In the laboratory, PoO2 (Fm-3m, α, cubic fluorite type, 83 K) shows a unit cell of a = 5.63 Å.